Values from experiment

| compound | melting point [°C], lab-measured |
|---|---|
| CrVO4 (incongruent) | 810 |
| PbSb2Te4 (trigonal, incongruent) | 587 |